compound & method & unit cell \\
\hline
Hg3S2Cl2 (α (corderoite), body-centred cubic) & experiment & a = 8.94 Å \\
Li2CeP2 (hexagonal) & experiment & a = 4.19 Å, c = 6.83 Å \\
TiCr2 (γ2, hexagonal high-temperature form) & experiment & a = 4.93 Å, c = 7.96 Å \\
NiSO4(H2O)6 (nickel-hexahydrite) & experiment & a = 9.89 Å, b = 7.24 Å, c = 24.19 Å \\
AlNi (Pm-3m, β, CsCl type, 298 K) & experiment & a = 2.89 Å \\
YbH2.5 (β (cubic, fluorite-derived), 300 K) & experiment & a = 5.19 Å \\
In2Se3 (α) & experiment & a = 4.03 Å, c = 19.24 Å \\
MnGeN2 (MgGeN2 type, orthorhombic) & experiment & a = 5.49 Å, b = 6.67 Å \\
HoP5O14 (type III) & experiment & a = 8.72 Å, b = 12.71 Å, c = 8.93 Å \\
Pr1.106Fe4B4 (rare-earth sublattice subcell of composite structure, 298 K) & experiment & c = 3.53 Å \\
TiSi2 (C54) & experiment & a = 8.27 Å, b = 4.8 Å, c = 8.55 Å \\
Zn3(Fe(CN)6)2 (powder, rhombohedral) & experiment & a = 12.6 Å, c = 32.95 Å \\